Values from experiment

Task: give the experimental result for ZnSnP2 (I-42d, chalcopyrite, 298 K).
Answer: band gap 1.45 eV

Task: give the experimental result for PbTe (direct, 77 K).
Answer: band gap 0.22 eV

Q: What band gap has been measured for SrEr2S4 (orthorhombic)?
A: 3.54 eV.

Task: give the experimental result for Ru2Si3 (300 K).
Answer: band gap 1.1 eV

Q: What band gap has been measured for K4Nb6O17 (layered photocatalyst)?
A: 3.3 eV.

Task: give the experimental result for CdTe.
Answer: band gap 1.61 eV

Task: give the experimental result for In2O3 (bixbyite, approximate, at zone centre, ARPES).
Answer: band gap 2.7 eV

Task: give the experimental result for GaAs (zincblende, 300 K).
Answer: band gap 1.39 eV

Q: What band gap has been measured for GaAs (band-to-band PL peak position, solar cell layer, photoluminescence, 77 K)?
A: 1.5 eV.

Q: What band gap has been measured for As2Te3 (P21/c)?
A: 0.5 eV.

Q: What band gap has been measured for GaN (film, hexagonal, A gap, nearly strain-free homoepitaxial, exciton energy plus binding energy, reflectance and photoluminescence, 298 K)?
A: 3.45 eV.

Task: give the experimental result for InP (low-temperature value).
Answer: band gap 1.42 eV